Experimental results

compound & method & unit cell \\
\hline
Zr0.19Rh0.81 (Pm-3m, Cu3Au type, quenched from 1000 C) & experiment & a = 3.891 Å \\